Laboratory data

Yb2SiO5 (monoclinic, B2/b, unique axis c, gamma 122.2 deg) | measured | unit cell a = 14.28 Å, b = 10.28 Å, c = 6.653 Å
(NH4)2LiBi(NO2)6 (J2_1 or related cubic structure) | measured | unit cell a = 10.65 Å
Bi2TeSe2 (R-3m, tetradymite type) | measured | unit cell a = 4.218 Å, c = 29.24 Å
Zr3Ga5 (Zr3Ga5 type) | measured | unit cell a = 7.111 Å, b = 8.848 Å, c = 9.084 Å
ZnS (F-43m, zincblende) | measured | unit cell a = 5.46 Å
SrF2 (Fm-3m, fluorite type) | measured | unit cell a = 5.784 Å
In2Cl4 (monoclinic) | measured | unit cell a = 10.78 Å, b = 17.47 Å, c = 7.34 Å
SrAg2Si2 (I4/mmm, ThCr2Si2 type) | measured | unit cell a = 4.38 Å, c = 10.48 Å
NpCo2 (polycrystal, Laves phase) | measured | unit cell a = 7.043 Å
K2RuF6 (powder, β, hexagonal) | measured | unit cell a = 5.76 Å, c = 4.64 Å
Y(Rh0.85Ru0.15)4B4 (I41/acd, LuRu4B4 type) | measured | unit cell a = 7.484 Å, c = 14.895 Å
CdSc2S4 (Fd-3m, spinel) | measured | unit cell a = 10.733 Å
Ge0.69Sn0.31 (Fd-3m, film, diamond cubic, metastable, as-sputtered, very fine-grained) | measured | unit cell a = 5.918 Å
Ce (β, close-packed hexagonal, 298 K) | measured | unit cell a = 3.66 Å
RbYO2 (R-3m, α-NaFeO2 type) | measured | unit cell a = 3.48 Å, c = 19.5 Å
RbC60 (powder, orthorhombic polymer, 298 K) | measured | unit cell a = 9.11 Å, b = 10.1 Å, c = 14.21 Å